Reported measurements

Researchers measured Al (73 K) and found that its thermal conductivity is 495 W/(m K).

Researchers measured ZnS (F-43m, sphalerite) and found that its thermal conductivity is 17.2 W/(m K).

When Cu (373 K) is measured, the thermal conductivity is 379.14 W/(m K).

When Mg (close-packed hexagonal, 293 K) is measured, the thermal conductivity is 155 W/(m K).

Researchers measured BeO (ceramic, refractory beryllia, 373.2 K) and found that its thermal conductivity is 213 W/(m K).

Researchers measured AgBiS2 (lattice part, n-type, 820 K) and found that its thermal conductivity is 0.48 W/(m K).

When Ni2MnGa (300 K) is measured, the thermal conductivity is 15.6 W/(m K).

Researchers measured Cu (873 K) and found that its thermal conductivity is 353 W/(m K).